Measured properties

Measurements on KF (for F) yield a vacancy migration energy of 1.6 eV.

By experiment, one obtains for CaF2 (for F) a vacancy migration energy of 0.42 eV.